Values from experiment

[lab-measured] ScAl3: density = 3.032 g/cm³
[lab-measured] Ce2(SO4)3(H2O)5 (Cc, monoclinic): density = 3.21 g/cm³
[lab-measured] CaMgSi2O6 (diopside, artificial, 298 K): density = 3.265 g/cm³
[lab-measured] Mn4N: density = 6.76 g/cm³